Experiment gives ZrB2 (ceramic, hot-pressed, bulk density 5.80 g/cm3, 298 K) a thermal conductivity of 64 W/(m K).
Experiment gives Te (trigonal) a thermal conductivity of 3 W/(m K).
Experiments find that C (Fd-3m, diamond, type IIa, 273 K) has a thermal conductivity of 2650 W/(m K).
Experiment gives Ag (366 K) a thermal conductivity of 424 W/(m K).
Experiments find that Nb (Im-3m, bcc, 300 K) has a thermal conductivity of 53 W/(m K).
Experiment gives NaCl (rock salt) a thermal conductivity of 6.5 W/(m K).
Experiment gives Cu (373 K) a thermal conductivity of 379 W/(m K).
Experiment gives Mg (hcp, 300 K) a thermal conductivity of 156 W/(m K).
Experiment gives TiN (293 K) a thermal conductivity of 19 W/(m K).
Experiments find that CaMg(CO3)2 (dolomite, mineral cement in sandstone, 373 K) has a thermal conductivity of 4 W/(m K).
Experiments find that Zn (polycrystal, 673 K) has a thermal conductivity of 97 W/(m K).
Experiment gives Hg (solid, along a, 227.7 K) a thermal conductivity of 26 W/(m K).
Experiment gives ZrO2 (film, effective, 40 um film on SiO2, includes interface resistance) a thermal conductivity of 0.24 W/(m K).
Experiments find that Si3N4 (ceramic, gas-pressure sintered from alpha powder, 2 mol% Y2O3 and 5 mol% MgSiN2 additives) has a thermal conductivity of 111 W/(m K).
Experiment gives Sc2O3 (Ia-3, undoped) a thermal conductivity of 18 W/(m K).
Experiment gives HgTe (F-43m, sphalerite, 300 K) a thermal conductivity of 2 W/(m K).